Experimental results

Fe (Im-3m, α (bcc), for Fe-Fe) by measurement -> bond length 2.49 Å
TeCr2O6 (P42/mnm, trirutile, Cr-Cr distance within edge-sharing octahedral dimer, for Cr-Cr) by measurement -> bond length 2.984 Å
Dy7C2I12 (R-3, disordered interstitial C2 unit, for C-C, 293 K) by measurement -> bond length 1.4996 Å
ZnCl2 (approximate, same in α, β and γ forms, for Zn-Cl) by measurement -> bond length 2.3 Å
NaN3 (C2/m, α, within azide group, for N-N) by measurement -> bond length 1.17 Å
Mg2SiO4 (α, for Si-O) by measurement -> bond length 1.636 Å
Ca(H2O)7Cd2Br6 (P21/c, shortest, tetrahedral Cd site, for Cd-Br) by measurement -> bond length 2.559 Å
K4Nb6Cl18 (mean within Nb6 octahedral cluster, for Nb-Nb) by measurement -> bond length 2.92 Å
NbOBr2 (longer of two Nb-O distances, for Nb-O) by measurement -> bond length 2.1 Å
S (for S-S) by measurement -> bond length 2.04 Å
Th0.23Pd0.77 (P63/mmc, powder, D0_24 (TiNi3 type), for Th-Pd) by measurement -> bond length 2.925 Å
K3Cr(O2)4 (longer of two Cr-O distances, refinement R = 10%, for Cr-O) by measurement -> bond length 1.944 Å
CsI (for Cs-I) by measurement -> bond length 3.97 Å
KPr(SO4)2 (P-1, mean K-O distance, for K-O) by measurement -> bond length 2.96 Å
Cs3Nb2I9 (Cs3Cr2Cl9 type, metal-metal distance within Nb2X9 dimer, for Nb-Nb) by measurement -> bond length 2.96 Å
MgAl2O4 (spinel, mean over octahedral site, for Al-O) by measurement -> bond length 1.9 Å